Experimental results

composition & method & thermal conductivity [W/(m K)] \\
\hline
InSb & experiment & 19 \\
CsI (cubic, 300 K) & experiment & 1.05 \\
Au (99.999% pure, 373 K) & experiment & 310.52 \\
TiN (typical recommended value, 298 K) & experiment & 30 \\
IrSb3 (300 K) & experiment & 8.91 \\
B4C (ceramic, isotopic 10B and 13C, 98% dense, 360 K) & experiment & 14.9 \\
Si3N4 (P63/m, ceramic, β, grain-oriented, Y2O3 additive, tape-cast and HIPed at 2773 K, along tape casting direction) & experiment & 155 \\
Cu (293 K) & experiment & 384.9 \\
HfB2 (ceramic, hot pressed, 95.2% dense, 98.2% purity, 1473 K) & experiment & 74 \\
Bi (R-3m, A7, in the basal plane) & experiment & 9.15 \\
Te (300 K) & experiment & 2.35 \\
Si0.6Al0.4NO (film, cross-plane, 0.5-2.0 um sputtered film on silicon) & experiment & 0.83 \\
PbSe (Fm-3m, clausthalite, 500 K) & experiment & 1 \\
CePO4 (P21/c, monazite, 298 K) & experiment & 3.08 \\
H2O (ice, average value) & experiment & 2.077 \\
H2 (solid, para + 0.5% ortho, 3 K) & experiment & 150 \\
SiC (6H, high purity, in the basal plane, 100 K) & experiment & 2900 \\
CdTe & experiment & 6.3 \\
Al2O3 (film, approximate, thin film) & experiment & 1 \\
Al73Mn27 (polycrystal, T-phase, orthorhombic, 298 K) & experiment & 2.7 \\
Cu2GeSe3 (polycrystal, 298 K) & experiment & 2.4 \\
MnSi1.75 (lattice part, Wiedemann-Franz carrier part subtracted, along c) & experiment & 2.53 \\
TiO2 (673 K) & experiment & 4.625 \\
Zr (α, 298 K) & experiment & 21.1 \\